Measured properties

formula, source, superconducting temperature [K]
"YBa2Cu3O7 (oxygen-deficient perovskite (123), well-synthesized, oxygen deficiency near zero)", experimental, 92
"ErBa2Cu3O7 (ceramic, orthorhombic YBa2Cu3O7 type, zero resistance, oxygen annealed, nominal oxygen content)", experimental, 91
"HgBa2Ca5Cu6O15 (tetragonal, maximum reported Tc)", experimental, 107
SmO0.85F0.15FeAs, experimental, 52
"C0.1Si0.9V3 (Pm-3n, A15)", experimental, 16.4
"Be (amorphous, film, low-temperature deposited film)", experimental, 10.6
LaPtSi, experimental, 3.3
"YBa2Cu3O7 (123, highest reported)", experimental, 92
EuBa2Cu3O7 (oxygen content 6+delta), experimental, 95
"Y2C3 (I-43d, Pu2C3 type, approximate, high-pressure synthesised, optimised carbon content)", experimental, 18
Bi2Sr2Ca2Cu3O10, experimental, 110
"Nb3Ge (Pm-3n, film, A-15, sputtered, approximate value)", experimental, 23
"TlBa2Ca2Cu3O9 (film, Tl-1223, thin film on LaAlO3)", experimental, 116
"Zr0.85Ni0.15 (amorphous, film)", experimental, 4.09
VN, experimental, 9.2
"YBa2Cu3O7 (film, zero resistance, top layer on SrTiO3/La0.7Sr0.3MnO3)", experimental, 92